Laboratory data

## Al
Experimental results
Young's modulus: 68.94 GPa

## Mg (polycrystal, typical commercial metal)
Experimental results
Young's modulus: 41 GPa

## Ti (soft)
Experimental results
Young's modulus: 117 GPa

## KCl (forged, 298 K)
Experimental results
Young's modulus: 24 GPa

## UO2 (isotropic average from single-crystal elastic constants, 298 K)
Experimental results
Young's modulus: 230 GPa

## ZrBe13 (ceramic, 298 K)
Experimental results
Young's modulus: 324 GPa

## W (wire)
Experimental results
Young's modulus: 400 GPa

## SiC (ceramic, commercial dense grade, nil apparent porosity, 293 K)
Experimental results
Young's modulus: 400 GPa

## BeO (ceramic, 99.5% BeO, specific gravity 2.88)
Experimental results
Young's modulus: 338 GPa

## Y2O3
Experimental results
Young's modulus: 171.5 GPa

## Y2BaCuO5 (in the basal plane)
Experimental results
Young's modulus: 212.8 GPa

## SiC (ceramic, density 3.08 g/cm3)
Experimental results
Young's modulus: 466 GPa

## AlNi2Ti (reaction phase in brazed joint)
Experimental results
Young's modulus: 262.3 GPa

## Ta (wire 0.08 mm diameter)
Experimental results
Young's modulus: 186.33 GPa

## ZrO2 (α)
Experimental results
Young's modulus: 253 GPa

## Al (polycrystal, wire)
Experimental results
Young's modulus: 68.65 GPa

## Ca48Mg27Cu25 (amorphous)
Experimental results
Young's modulus: 29.8 GPa

## Cu (whisker, along its length)
Experimental results
Young's modulus: 124 GPa

## KCl (Fm-3m)
Experimental results
Young's modulus: 22 GPa

## LiTaO3 (approximate value)
Experimental results
Young's modulus: 200 GPa

## Si (n-type, along [100], 298 K)
Experimental results
Young's modulus: 130 GPa

## Al2O3 (α, commercial fibre)
Experimental results
Young's modulus: 385 GPa

## Al2O3 (sapphire, along 60° to c, 298 K)
Experimental results
Young's modulus: 345 GPa

## TiFe1.33Sb (polycrystal, half-Heusler, hot-pressed)
Experimental results
Young's modulus: 194.4 GPa